Laboratory data

composition	refractive index (experimental)
Ba0.835Mg0.67Al10.33O17 (β''-alumina, along c)	1.682
CdS (at 1064 nm)	2.34
NaAlAsO4F (C2/c, at 589 nm, durangite, greatest principal value)	1.685
CaTiOSiO4 (at 589 nm, least principal value)	1.901
Ca3Al2(SiO4)3 (Ia-3d, at 589 nm, grossularite)	1.735
Hg2Cl2 (at 589 nm, tetragonal, higher of two listed values)	2.66
PbO (at 589 nm, biaxial crystal, least principal value)	2.512
Ca5(PO4)3F (P63/m, about 1% Nd-doped, along c)	1.631
MgF2 (at 1030 nm)	1.37
KF (Fm-3m, n infinity, electronic long-wavelength limit)	1.357
TaSi2 (P6222, at 619.9 nm, C40, along c)	3.165
LiInS2 (at 600 nm, along b)	2.2011
TiO2 (P42/mnm, at 589 nm, rutile, average over natural samples, in the basal plane)	2.611
Mg2CO3(OH)2(H2O)3 (C2, at 589 nm, artinite, middle principal value)	1.534
CaSO4 (Cmcm, at 589 nm, anhydrite, least principal value, 378 K)	1.5694
CuAl4(SO4)(OH)12(H2O)3 (at 589 nm, chalcoalumite, single listed index)	1.525